Sodium iodide is an insulator whose band gap is about 5.9 eV.

BiNa is a metal ($E_g$ = 0 eV).